- HgO (specific gravity): density (experimental) 11.29 g/cm³
- Np (γ, cubic, 873 K): density (experimental) 18 g/cm³
- CaMgSiO4 (monticellite, specific gravity of mineral): density (experimental) 3.15 g/cm³
- YbF3: density (experimental) 8.19 g/cm³